Values from experiment

Sn (metallic (white) tin, 298 K) | experimental | heat capacity 26.4 J/(mol K)
Sb (288 K) | experimental | heat capacity 24.5 J/(mol K)
Be3Al2Si6O18 (beryl, mean over range, semi-transparent, 285 to 373 K) | experimental | heat capacity 478.2 J/(mol K)
Al2O3 (299 K) | experimental | heat capacity 85.45 J/(mol K)
Y3Al5O12 (Ia-3d, garnet, Nd-doped) | experimental | heat capacity 350 J/(mol K)
MgO (300 K) | experimental | heat capacity 38.6 J/(mol K)
CdTe (F-43m, sphalerite, 300 K) | experimental | heat capacity 49.2 J/(mol K)
SrNb2O6 (298.15 K) | experimental | heat capacity 170.2 J/(mol K)